{"formula": "H2O (ice, 173 K)", "source": "measured", "volume thermal expansion coefficient [10⁻⁶/K]": 85}
{"formula": "Zn (solid at melting point)", "source": "measured", "volume thermal expansion coefficient [10⁻⁶/K]": 113}